composition	unit cell (experimental)
Bi2Pt (α cP12)	a = 6.69 Å
Cu2ZnGeS4 (orthorhombic)	b = 6.47 Å
NbC0.913	a = 4.467 Å
(NH4)2SrFe(NO2)6	a = 10.34 Å
KMgF3 (perovskite (E2_1), indexed as cubic perovskite type)	a = 4.01 Å
V4C3 (ζ, hexagonal cell, carbon-deficient)	a = 2.917 Å, c = 27.83 Å
YbTiO3 (orthorhombic)	a = 5.293 Å, b = 5.633 Å, c = 7.598 Å
RbCNO (tetragonal, KN3 type)	a = 6.35 Å, c = 7.38 Å
Gd (Im-3m, β (bcc), above 1264 °C)	a = 4.07 Å
Cs2CuF6 (non-cubic cell, another preparation)	a = 8.862 Å, b = 6.266 Å, c = 6.327 Å
Li1.58Ag0.42ZnSnS4 (orthorhombic)	a = 8.028 Å, b = 6.738 Å, c = 6.428 Å
Nd (close-packed hexagonal, 298 K)	a = 3.657 Å
CoO (NaCl type, tetragonally distorted)	a = 4.26 Å
FeAsSe (arsenopyrite type, 298 K)	a = 5.95 Å
La0.9Pr0.1Fe0.7Ni0.3O3 (powder, orthorhombic perovskite)	a = 5.5 Å, b = 7.809 Å, c = 5.462 Å
Fe3Pt (Pm-3m, L1_2, ordered, below 850 C)	a = 3.73 Å
Li2SnF6 (P-31m, α, Li2ZrF6 type, low-temperature phase)	a = 4.95 Å, c = 4.56 Å
Zr (Im-3m, β, bcc)	a = 3.617 Å
Sm2Fe17N2.3 (R-3m, Th2Zn17 type)	a = 8.73 Å, c = 12.64 Å
KBiO3 (cubic)	a = 10.019 Å
Ag2S (acanthite, monoclinic)	a = 4.228 Å, b = 6.928 Å, c = 7.862 Å
SnNi5.62Se2 (tetragonal)	a = 3.689 Å, c = 18.648 Å
NpPd2Ge2 (I4/mmm, powder, ThCr2Si2 type)	a = 4.252 Å, c = 10.11 Å
Ca(H3O)2(UO2)2(SiO4)2(H2O)2 (uranophane)	a = 15.858 Å, b = 6.985 Å, c = 6.641 Å
Ag42.2In42.6Tm15.2 (1/1 approximant, Tsai-type)	a = 15.05 Å
Co (P63/mmc, hcp, 288 K)	a = 2.519 Å
CdPt3 (Pm-3m, α', ordered Cu3Au type)	a = 3.977 Å
Ba5Ru2O9Cl2	a = 15.31 Å, b = 5.945 Å, c = 14.197 Å
Lu4Zr3O12 (R-3)	a = 9.631 Å, c = 17.89 Å
UN (cF8)	a = 4.89 Å
BN (P63mc, wurtzite)	a = 2.55 Å, c = 4.213 Å
Nd5Co2B6 (R-3m, 298 K)	a = 5.435 Å, c = 24.4 Å